Laboratory data

Researchers measured NaCa2Mg5Si7BO22F2 (at 589 nm, greatest principal value) and found that its refractive index is 1.605. Researchers measured Sc2SiO5 (C2/c, monoclinic C2/c, greatest principal value) and found that its refractive index is 1.86. When Dy2O3 (film, at 290 nm, deposited at 350 C) is measured, the refractive index is 2. Researchers measured La(OH)3 (at 589 nm, high-density form, mean index, birefringent) and found that its refractive index is 1.76. Researchers measured Fe7Si8O22(OH)2 (at 589 nm, grunerite, anisotropic crystal) and found that its refractive index is 1.71. When Cr (at 633 nm) is measured, the refractive index is 3.56. When Zn(AlO2)2 (at 589 nm) is measured, the refractive index is 1.805. When NaCl (Fm-3m, at 435.8 nm, rock salt, 291 K) is measured, the refractive index is 1.5606.